{"formula": "Sn1.2Mo6.4S8 (Chevrel)", "source": "measured", "superconducting temperature [K]": 14}
{"formula": "Mo0.60Re0.395 (approximate composition)", "source": "measured", "superconducting temperature [K]": 11}
{"formula": "ReWC2 (Fm-3m, NaCl type)", "source": "measured", "superconducting temperature [K]": 3.8}
{"formula": "Bi2Sr2Ca0.7Y0.3Cu2O8.30 (orthorhombic)", "source": "measured", "superconducting temperature [K]": 86}
{"formula": "Nb3Al (Pm-3n, Cr3Si type, as cast)", "source": "measured", "superconducting temperature [K]": 18}
{"formula": "ZrB (Fm-3m, B1 (NaCl type))", "source": "measured", "superconducting temperature [K]": 3.1}
{"formula": "PbMo6S8 (Chevrel)", "source": "measured", "superconducting temperature [K]": 15}
{"formula": "YNi2B2C (onset in a point contact with Cu)", "source": "measured", "superconducting temperature [K]": 15}
{"formula": "Ir (fcc)", "source": "measured", "superconducting temperature [K]": 0.11}
{"formula": "Nb3Ga (Pm-3n, A15, stoichiometric)", "source": "measured", "superconducting temperature [K]": 21}
{"formula": "YBa2Cu3O6.76 (polycrystal)", "source": "measured", "superconducting temperature [K]": 57}
{"formula": "Ir0.26Mo0.74 (P42/mnm, D8b)", "source": "measured", "superconducting temperature [K]": 6.7}
{"formula": "PbTaSe2", "source": "measured", "superconducting temperature [K]": 3.7}
{"formula": "ScOs2 (Laves)", "source": "measured", "superconducting temperature [K]": 4.6}
{"formula": "YBa2Cu3O6.7 (p-type)", "source": "measured", "superconducting temperature [K]": 60}
{"formula": "Ti0.84Mo0.16 (disordered solid solution)", "source": "measured", "superconducting temperature [K]": 4.2}